{"formula": "ZnO (donor, for O vacancy, 298 K)", "source": "measured", "defect level below the conduction band [eV]": 0.9}